LaFe0.5Mo0.5O3 is a semiconductor. Its band gap is around 2.03 eV. Uranous oxide (UO2) possesses a band gap of 2.1 eV.